Reported measurements

## SnO2 (film, 1s, for O)
Experimental results
core-level binding energy: 530.68 eV